Values from experiment

BaTiO3 (at 1064 nm, tetragonal, along c, 298 K) was studied experimentally, and its refractive index equals 2.3.
As measured, InSb (at 10600 nm) is found to have a refractive index of 4.
Ag (film, at 2000 nm, chemically deposited) was studied experimentally, and its refractive index equals 0.68.
Y2SiO5 (at 589 nm, monoclinic, Nd-doped gem, middle principal value) was studied experimentally, and its refractive index equals 1.8.
Zn3AgInS5 (at 1064 nm, in the basal plane, 298 K) was studied experimentally, and its refractive index equals 2.3.
SiC (at 590 nm, hexagonal, in the basal plane) was studied experimentally, and its refractive index equals 2.6.
As measured, Al2SiO5 (Pnma, at 589 nm, sillimanite, natural mineral in migmatite, greatest principal value) is found to have a refractive index of 1.7.
Cu(UO2)2(AsO4)2(H2O)8 (P4/nmm, at 589 nm, metazeunerite, natural, Schneeberg; water content may vary, along c) was studied experimentally, and its refractive index equals 1.6.
PbSbO2Cl (Cmcm, at 671 nm, nadorite, greatest principal value) was studied experimentally, and its refractive index equals 2.4.
As measured, ZnAl2(PO4)2(OH)2(H2O)3 (at 589 nm, kleemanite, least principal value) is found to have a refractive index of 1.6.
Ag2SO4 (Fddd, at 589 nm, orthorhombic, greatest principal value) was studied experimentally, and its refractive index equals 1.8.
As measured, Al2O3 (R-3c, at 405 nm, sapphire, in the basal plane, 298 K) is found to have a refractive index of 1.8.